formula & method & Young's modulus [GPa] \\
\hline
Fe80B20 (amorphous, metallic glass) & experiment & 170 \\
Cd (P63/mmc, hcp, along c) & experiment & 28 \\
Ni (polycrystal, commercial purity Nickel 200, annealed, 294 K) & experiment & 207 \\
Al2O3 (ceramic, medical grade, grain size 1.8 to 4.5 um) & experiment & 380 \\